Experimental results

GdSi by measurement -> unit cell a = 8 Å, b = 3.85 Å, c = 5.73 Å
Hg2PbI2S2 (P4/mbm) by measurement -> unit cell a = 13.5 Å, c = 4.59 Å
SrBr2(H2O) by measurement -> unit cell a = 11.39 Å, b = 4.28 Å, c = 9.19 Å
Au2P3 by measurement -> unit cell a = 5.87 Å, b = 14.44 Å, c = 4.67 Å
InHoSe3 (cubic) by measurement -> unit cell a = 11.38 Å
YbFeCoO4 (R-3m, (1,1)-type) by measurement -> unit cell c = 25.2 Å
Ce7Ni2Si5 by measurement -> unit cell a = 23.31 Å, b = 4.3 Å, c = 13.9 Å
VC0.88 (Fm-3m, B1) by measurement -> unit cell a = 4.17 Å
SrFe12O19 (M-type hexaferrite) by measurement -> unit cell a = 5.86 Å, c = 23.03 Å
GaAs (n-type, net donors 1e16 cm-3) by measurement -> unit cell a = 5.65 Å
DyCo3B2 (P6/mmm, 298 K) by measurement -> unit cell a = 5.03 Å
LaPO4(H2O)0.5 (P6222, hexagonal) by measurement -> unit cell a = 7.08 Å, c = 6.47 Å
Nd6Ga3.33Se14 (hexagonal Ce6Al3.33S14 type) by measurement -> unit cell a = 10.37 Å, c = 6.16 Å
Co3N (powder, hexagonal metal lattice, at 7.7 wt% N, slightly N-rich) by measurement -> unit cell a = 2.66 Å, c = 4.36 Å
Ti2Ru2.8Ir2.2B3 (P4/mbm, 298 K) by measurement -> unit cell a = 9.03 Å, c = 2.85 Å
Ca1.47Eu0.03Si9Al2.91B0.09N16 (P31c, powder, α-SiAlON) by measurement -> unit cell a = 7.9 Å, c = 5.73 Å